formula & method & superconducting temperature [K] \\
\hline
YBa2Cu3O7 (ceramic, slightly oxygen-deficient (O7-delta)) & experiment & 90 \\
MgB2 (11B isotope) & experiment & 39.2 \\